Reported measurements

Al (building-material grade) by measurement -> thermal conductivity 222 W/(m K)
Si3N4 (ceramic, gas-pressure sintered) by measurement -> thermal conductivity 70 W/(m K)
MgO (ceramic, 2% porosity, 300 K) by measurement -> thermal conductivity 48 W/(m K)
W (500 K) by measurement -> thermal conductivity 146 W/(m K)
Cu (residual resistivity ratio 50, 240 K) by measurement -> thermal conductivity 396 W/(m K)
KAlSi3O8 (K-feldspar) by measurement -> thermal conductivity 2.3 W/(m K)
TaN (hexagonal) by measurement -> thermal conductivity 8.3 W/(m K)
KGd(WO4)2 (monoclinic, along a) by measurement -> thermal conductivity 2.6 W/(m K)
Cu0.7Ni0.3 by measurement -> thermal conductivity 26 W/(m K)
Fe (873 K) by measurement -> thermal conductivity 39 W/(m K)
TiB2 (polycrystal, purity > 98%, 296 K) by measurement -> thermal conductivity 96 W/(m K)
BeO (500 K) by measurement -> thermal conductivity 160 W/(m K)
SiC (ceramic, recrystallized, 1589 K) by measurement -> thermal conductivity 12 W/(m K)
Y2Si2O7 (ceramic, β, sintered at 1400 C, 1473 K) by measurement -> thermal conductivity 1.8 W/(m K)
ZnS (polycrystal, CVD from elemental sulfur, preliminary data) by measurement -> thermal conductivity 19 W/(m K)
Pb0.96Cd0.04Se (polycrystal, total, n-type, 1% Sb doped, 873 K) by measurement -> thermal conductivity 0.82 W/(m K)
Cu3AsSe4 (sphalerite type) by measurement -> thermal conductivity 1.9 W/(m K)
Ti3AlCN (298 K) by measurement -> thermal conductivity 53 W/(m K)
Pb (99.998%, 100 K) by measurement -> thermal conductivity 36 W/(m K)
ZrC (95% dense, 2373 K) by measurement -> thermal conductivity 44 W/(m K)
C (monolayer, graphene, supported on SiO2 substrate, in the basal plane) by measurement -> thermal conductivity 600 W/(m K)
Mg1.96Fe0.04SiO4 (polycrystal, olivine (forsterite), average over crystal orientations, 298 K) by measurement -> thermal conductivity 5.1 W/(m K)
Ni0.78Cr0.22 (80 Ni, 20 Cr, taken as weight percent, 573 K) by measurement -> thermal conductivity 17 W/(m K)
SiO2 (amorphous, vitreous, 373 K) by measurement -> thermal conductivity 1.4 W/(m K)
Ar (solid, 20 K) by measurement -> thermal conductivity 1.3 W/(m K)
Au (commercially pure, 298 K) by measurement -> thermal conductivity 315 W/(m K)
Ag (fcc) by measurement -> thermal conductivity 425 W/(m K)
Cd (highest-purity specimen, 500 K) by measurement -> thermal conductivity 99 W/(m K)
Yb0.45Y2.55Al5O12 (202 K) by measurement -> thermal conductivity 9 W/(m K)
UO2 (298 K) by measurement -> thermal conductivity 8.7 W/(m K)
CdSb (approximate value, undoped, 298 K) by measurement -> thermal conductivity 1 W/(m K)
Ag (fcc, 600 K) by measurement -> thermal conductivity 411 W/(m K)